Experimental results

compound, source, unit cell
UFeAl (hexagonal), experimental, "a = 6.672 Å, c = 3.981 Å"
"Pb24Ag0.2Sn8.8Sb7.8Fe3.74S55.6 (potosiite, Q and H components, misfit layer structure)", experimental, a = 17.28 Å
TiC (fcc), experimental, a = 4.311 Å
InBi, experimental, "a = 5.015 Å, c = 4.78 Å"
Ca2Mn7Si10O28(OH)2(H2O)5 (inesite), experimental, "a = 8.927 Å, b = 9.245 Å, c = 11.954 Å"
"Cd0.78Pd0.22 (γ1, gamma-brass type (D8_1-3), probably of lower symmetry than cubic)", experimental, a = 9.93 Å
Mn9Mg4Zn2As2Si2O17(OH)14 (macgovernite), experimental, "a = 8.22 Å, c = 205.5 Å"
"Cu2Mg (Fd-3m, Cu2Mg type (C15))", experimental, a = 7.04 Å
"U0.96Pu0.04O2 (Fm-3m, fluorite)", experimental, a = 5.467 Å
"Nb (bcc, 293 K)", experimental, a = 3.3 Å
CaBeF4 (tetragonal), experimental, "a = 6.9 Å, c = 6.07 Å"
"K6Nb10.8O30 (P4/mbm, tetragonal tungsten bronze type)", experimental, "a = 12.537 Å, c = 3.973 Å"
(NH4)5Ga4SbS10 (cubic), experimental, a = 12.9 Å
"Pu (β, I2/m setting; high-temperature phase, above 125 C)", experimental, "a = 9.284 Å, b = 10.463 Å, c = 7.859 Å"
"Fe0.948O (Fm-3m, wüstite, NaCl type, 51.34 at.% O)", experimental, a = 4.311 Å
"AgLa3GeS7 (hexagonal, along c)", experimental, c = 5.84 Å
"NiSO3(H2O)6 (R3, hexagonal)", experimental, a = 8.791 Å
Al2Si2O7 (metakaolinite), experimental, c = 6.85 Å
"NaAlGe3O8 (high albite, 298 K)", experimental, "a = 8.418 Å, b = 13.29 Å, c = 7.343 Å"
EuSe, experimental, a = 6.195 Å
"NiO (Fm-3m, NaCl type, phase in directionally solidified NiO-Gd2O3 eutectic)", experimental, a = 4.18 Å
Ca2Be3O5 (Fm-3m), experimental, a = 14 Å
Ca2SiO4 (β (larnite)), experimental, "a = 9.31 Å, b = 6.76 Å, c = 5.51 Å"
Ca2Mg5Si8O22(OH)2 (tremolite), experimental, "a = 9.86 Å, b = 18.11 Å"